CrTe
Gap: 0 eV

Cr₂S₃
Gap: 0.9 eV

Cr₃Os
Gap: 0 eV

Cr₂O₃
Gap: 3.4 eV